Reported measurements

[measured] FeIn2S4 (indite): density = 4.67 g/cm³
[measured] CaSO4 (anhydrite, specific gravity at 60/60 F): density = 2.96 g/cm³
[measured] SiO2 (tridymite, specific gravity of mineral): density = 2.27 g/cm³
[measured] AgHoSe2 (orthorhombic, AgErSe2 type): density = 7.17 g/cm³